Experimental results

- W1.17N (R-3m, film, δ_R^VI): unit cell (experimental) a = 2.89 Å, c = 23.35 Å
- LiMnPO4 (olivine, Pmnb setting): unit cell (experimental) a = 6.108 Å, b = 10.455 Å, c = 4.75 Å
- La0.75Zn0.25FeO3 (powder, orthorhombic perovskite): unit cell (experimental) a = 5.566 Å, b = 7.853 Å, c = 5.553 Å
- Pb11CrO16 (P6322, santanaite): unit cell (experimental) a = 9.03 Å, c = 39.84 Å
- Th4(PO4)4P2O7 (powder): unit cell (experimental) a = 12.865 Å, b = 10.437 Å, c = 7.068 Å
- TiFe (Pm-3m): unit cell (experimental) a = 2.979 Å
- PuU (ζ, pseudo-cubic cell, 58 atoms per cell): unit cell (experimental) a = 10.664 Å
- HgBa1.3Sr0.7CuO4 (Hg-1201): unit cell (experimental) a = 3.847 Å, c = 9.324 Å
- KCoF3 (perovskite (E2_1), indexed as cubic perovskite type): unit cell (experimental) a = 4.08 Å
- Gd5Al14Si (P63/mmc, Ni3Sn type, high-temperature phase): unit cell (experimental) a = 6.302 Å, c = 4.586 Å
- IrTe2.67 (Pa-3, pyrite): unit cell (experimental) a = 6.41 Å
- SmFeNi3B (P6/mmm, CeCo4B type, 298 K): unit cell (experimental) c = 6.953 Å
- MgSiO3 (high-temperature clinoenstatite, high-temperature form): unit cell (experimental) a = 9.93 Å, b = 8.79 Å, c = 5.34 Å
- CoAsS (cobaltite, pseudocubic cell, 298 K): unit cell (experimental) a = 5.582 Å
- ZrHg (P4/mmm, tetragonal, AuCu type): unit cell (experimental) a = 3.15 Å, c = 4.17 Å
- Rb2FeF4 (I4/mmm, K2NiF4 type): unit cell (experimental) a = 4.2 Å, c = 13.38 Å
- HgIn2Te4 (298 K): unit cell (experimental) a = 6.186 Å, c = 12.37 Å
- Ca10(PO4)6(OH)0.8Cl1.2 (powder, apatite): unit cell (experimental) a = 9.561 Å, c = 6.835 Å
- Be (bcc, high-temperature phase, stable 1254-1283 C): unit cell (experimental) a = 2.55 Å
- Ca3SiO5 (alite M3): unit cell (experimental) a = 33.108 Å, b = 7.036 Å, c = 18.521 Å
- V3O5 (low-temperature phase, 298 K): unit cell (experimental) a = 10.004 Å
- YHg2 (P-3m1, CeCd2 type): unit cell (experimental) a = 4.779 Å, c = 3.471 Å
- Ba4Fe3F17(H2O)3: unit cell (experimental) a = 10.252 Å, b = 12.295 Å, c = 13.547 Å
- Cu6Fe2SnS8 (mawsonite): unit cell (experimental) a = 10.745 Å, c = 10.711 Å